Bi2S3 (298 K) was studied experimentally, and its formation enthalpy equals -143.1 kJ/mol.

Sb2O4 (298 K) was studied experimentally, and its formation enthalpy equals -908.12 kJ/mol.

As measured, CrCl2 (orthorhombic) is found to have a formation enthalpy of -395 kJ/mol.

FeO was studied experimentally, and its formation enthalpy equals -267.9 kJ/mol.